Experimental results

According to lab measurements, Fe (Im-3m, film, bcc, 0.85 nm film on V(110), Cr capped, 2 K) has a saturation moment per atom of 1.5 μB.
In the laboratory, Zn0.5Ni0.5Fe2O4 (Fd-3m, spinel, low temperature) shows a saturation moment per atom of 0.71 μB.